Laboratory data

As measured, KAl3Si3O10(OH)2 (at 589 nm, muscovite, middle principal value, 298 K) is found to have a refractive index of 1.59.

Na2Si2O5 (at 589 nm, α, high-temperature orthorhombic, least principal value) was studied experimentally, and its refractive index equals 1.504.

As measured, Na22K(SO4)9(CO3)2Cl (at 589 nm, hanksite, along c, 298 K) is found to have a refractive index of 1.461.

As measured, Cs2Ni(SO4)2(H2O)6 (at 589 nm, greatest principal value, 298 K) is found to have a refractive index of 1.5162.

AsS (at 671 nm, realgar, least principal value) was studied experimentally, and its refractive index equals 2.49.

As measured, CaYAlO4 (Nd-doped, in the basal plane, 298 K) is found to have a refractive index of 1.886.

Al2O3 (at 488 nm, sapphire, in the basal plane) was studied experimentally, and its refractive index equals 1.776.

NaH2AsO4(H2O)2 (at 589 nm, middle principal value, 298 K) was studied experimentally, and its refractive index equals 1.5021.